compound, source, refractive index
"CdSe (at 10000 nm, hexagonal, 6mm, along c)", experimental, 2.4475
"As2S3 (amorphous, at 1000 nm, glass)", experimental, 2.4777
"SiO2 (amorphous, infrared)", experimental, 1.45
"Mn3O4 (at 589 nm, hausmannite)", experimental, 2.46
NaH2PO4(H2O)2 (at 589 nm), experimental, 1.4629
"Pb5(PO4)3Cl (at 589 nm, pyromorphite, along c)", experimental, 2.05
KCl (at 58.76 nm), experimental, 1.01
"CoSeO3(H2O)2 (at 589 nm, cobaltomenite, single value for biaxial crystal)", experimental, 1.728
"CrN (film, at 248 nm)", experimental, 1.6
"Na2Ca(CO3)2 (at 589 nm, nyerereite, natural, K-bearing, least principal value)", experimental, 1.5112
"Cs2GeCl6 (Fm-3m, at 589 nm, I1_1)", experimental, 1.68
"HgGa2S4 (at 514.5 nm, in the basal plane, 298 K)", experimental, 2.79
Ge (at 4000 nm), experimental, 4.02
"Zn2(AsO4)(OH) (at 589 nm, adamite, greatest principal value)", experimental, 1.758
AgNO3 (293 K), experimental, 1.744
"Al2Si4O10(OH)2 (at 589 nm, pyrophyllite, greatest principal value)", experimental, 1.598
"Ag (film, at 1000 nm, chemically deposited, 298 K)", experimental, 0.24
"CdS (at 515 nm, hexagonal (6mm), along c)", experimental, 2.726
"CaB2Si2O8 (at 589 nm, danburite, mean over polarisations)", experimental, 1.63
Al2O3 (film), experimental, 1.62
"BaAl2Si3O10(H2O)4 (at 589 nm, edingtonite, orthorhombic, natural mineral, Staré Ransko, minor Na, K, Mg, least principal value)", experimental, 1.539
"Ca4O3Cl2(H2O)15 (at 589 nm, orthorhombic, greatest principal value)", experimental, 1.543
InP (long-wavelength electronic limit), experimental, 3.1
"Zn3(PO4)2(H2O)4 (Pnma, at 589 nm, hopeite, least principal value)", experimental, 1.587
"Cs2SO4 (at 589 nm, orthorhombic, middle principal value, 298 K)", experimental, 1.5644
"(NH4)2Mg(CrO4)2(H2O)6 (at 589 nm, least principal value)", experimental, 1.6363
"S (at 589.29 nm, orthorhombic, middle principal value)", experimental, 2.043
"Mg(OH)2 (at 589 nm, brucite)", experimental, 1.581
"K2S2O8 (triclinic, 293 K)", experimental, 1.461
"PbWO4 (P21/c, at 589 nm, monoclinic, middle principal value)", experimental, 2.27
"K2SiO3(H2O) (at 589 nm, middle principal value)", experimental, 1.5
"ZnSiAs2 (at 1600 nm, in the basal plane, 298 K)", experimental, 3.2593